Laboratory data

composition & method & monoclinic angle β [°] \\
\hline
K3HP2O7(H2O)3 & experiment & 90.1 \\
Yb5Se7 (Y5S7 type) & experiment & 104.77 \\
Na2Mg3Fe2Si8O22(OH)2 (magnesioriebeckite, 298 K) & experiment & 103.3 \\
Sn2SI2 (α, B2/m setting, unique axis c) & experiment & 110.47 \\
CaAl2Si2O8 (monoclinic (pseudo-orthorhombic)) & experiment & 90 \\
TaFeTe4 (α, after heating to 450 °C, coexisting with β phase) & experiment & 111.53 \\
Fe3Se4 (monoclinic, ordered) & experiment & 92 \\
SnIP & experiment & 110.06 \\
CaLaTh(AsO4)3 (powder, monazite type) & experiment & 104.74 \\
Eu2O2I & experiment & 117.64 \\
NiP2 (monoclinic, NiP2 type, annealed at 700 C, with Ni5P4) & experiment & 126.16 \\
Li2Si & experiment & 113.4 \\
BaFe2Si2O7 (andremeyerite) & experiment & 118.23 \\
AgMnO4 (monoclinic (H0_9)) & experiment & 92.5 \\
Ba2Ca0.5Al5Si11O32(H2O)12 (harmotome) & experiment & 124.8 \\
IrSb2 & experiment & 115.16 \\
S (monoclinic, 298 K) & experiment & 96.73 \\
BiVO4 (powder, monoclinic scheelite) & experiment & 90.206 \\
Zn5(OH)8(NO3)2(H2O)2 & experiment & 93.28 \\
IrMg2B1.65 (B content from refined site occupancies) & experiment & 115.72 \\
Na2Nb4O11 (powder, monoclinic, Cc) & experiment & 106.18 \\
Zn(PO3)2 (monoclinic) & experiment & 108.49 \\
Li2CO3 (298 K) & experiment & 114.68 \\
AgInP2O7 (NaFeP2O7 (II) type) & experiment & 112.12 \\